Reported measurements

## DyAu2In (Fm-3m, L2_1 (Heusler))
Experimental results
Néel temperature: 6 K

## Rb2CuCl2Br2
Experimental results
Néel temperature: 16.1 K

## FeI2 (P-3m1, CdI2 type)
Experimental results
Néel temperature: 9 K

## Mn3GaN (film, antiperovskite, 30 nm film on LSAT, approximate)
Experimental results
Néel temperature: 345 K

## UAs0.6Se0.4
Experimental results
Néel temperature: 134 K

## Fe0.35NbS2
Experimental results
Néel temperature: 38 K

## CeCoGe3
Experimental results
Néel temperature: 21 K

## YBa2Cu3O6.35
Experimental results
Néel temperature: 390 K